Laboratory data

compound	refractive index (measured)
SiC (F-43m, β (zincblende))	2.64
Er2Ge2O7 (at 589 nm, α, greatest principal value)	1.89
Be3Al2Si6O18 (at 589 nm, beryl, synthetic emerald, greatest principal value)	1.56
MgF2 (at 7000 nm, along c)	1.3101
PbSeO4 (at 589 nm, greatest principal value)	1.98
CaMgB6O6(OH)10(H2O)6 (at 589 nm, inderborite, least principal value)	1.483
Cu2(OH)3Cl (R-3m, at 589 nm, paratacamite, in the basal plane)	1.842
Na2Mn8(Si11AlO29)(OH)7(H2O)11 (at 589 nm, eggletonite, least principal value)	1.566
SiO2 (amorphous, fused silica, approximate)	1.46
Pb2MoO5 (mean index)	2.226
KH2PO4 (approximate, visible, in the basal plane)	1.51
PbGe4O9 (at 589 nm, otjisumeite, least principal value)	1.92
CuSO4(H2O)5 (at 589 nm, greatest principal value)	1.5433
Cu (at 10000 nm)	11.6
Be3Al2Si6O18 (P6/mcc, at 589 nm, beryl, along c)	1.578
LiNbO3 (at 1638.21 nm, congruent composition, Li/Nb = 0.946, in the basal plane)	2.2083
Pt (at 589 nm)	2.06
Fe3Al2(SiO4)3 (Ia-3d, at 589 nm, almandine garnet, end-member value)	1.83
Y3Ga5O12 (at 633 nm)	1.93
NaNO3 (at 668 nm, in the basal plane, 298 K)	1.5783
Al2O3 (at 589 nm, corundum, synthetic, greatest principal value)	1.77
Be2SiO4 (at 589 nm, greatest principal value)	1.67
Na2KCl3 (at 589 nm)	1.523
BaB2O4 (at 1064 nm, β, in the basal plane, 293 K)	1.66
CaMnSiO4 (Pnma, at 589 nm, glaucochroite, olivine type, slag crystals, slightly off-stoichiometric with minor Mg, middle principal value)	1.713
SnO2 (approximate)	2
BaZnF4 (at 530 nm, greatest principal value)	1.524
AlSb (at 1058 nm, cubic)	3.3
KBr (at 656 nm, 293 K)	1.5552
NiSb2(OH)12(H2O)6 (at 589 nm, bottinoite, along c)	1.605
NaAlSi2O6(H2O) (Ia-3d, at 589 nm, analcime)	1.487
Pb(UO2)(SiO4)(H2O) (at 589 nm, kasolite, middle principal value)	1.91